B2Ir3La is a metal (E_g = 0 eV). Pd5B2 is metallic, so its band gap is 0 eV.